When NbSi2 (congruent) is measured, the melting point is 1930 °C.
When NaCN is measured, the melting point is 561.7 °C.
Researchers measured Fe3Si7 and found that its melting point is 1220.1 °C.
Researchers measured Ga6SnTe10 (rhombohedral, incongruent) and found that its melting point is 695 °C.
When HOSeF5 is measured, the melting point is 38 °C.
Researchers measured Pd (freezing point) and found that its melting point is 1552 °C.
When ZnO (P63mc, wurtzite, under overpressure) is measured, the melting point is 1975 °C.
Researchers measured TiN (fcc, depends on nitrogen pressure) and found that its melting point is 3050 °C.
When SeOBr2 is measured, the melting point is 41 °C.
Researchers measured Mn and found that its melting point is 1240 °C.
When Lu2SiO5 (Ce-doped) is measured, the melting point is 2050 °C.
When K3HfF7 is measured, the melting point is 923 °C.
Researchers measured Ag0.8Pd0.2 (solidus) and found that its melting point is 1070 °C.
When NbCl5 is measured, the melting point is 203 °C.
When V3B2 (approximate) is measured, the melting point is 1900 °C.
When W2B5 (incongruent) is measured, the melting point is 2370 °C.
When SnS is measured, the melting point is 870 °C.
When CdHo2S4 (Fd-3m, spinel, congruent) is measured, the melting point is 1570 °C.
Researchers measured Ni3Al and found that its melting point is 1395 °C.
Researchers measured BaWO4 and found that its melting point is 1430 °C.
When Cr2O3 (reported values scatter from 1990 C upward) is measured, the melting point is 2440 °C.
When NaAl(SO4)2(H2O)12 (approximate) is measured, the melting point is 60 °C.
When SiF4 (under pressure, sublimes at 1 atm) is measured, the melting point is -90 °C.
Researchers measured Sb2S3 (artificial) and found that its melting point is 546 °C.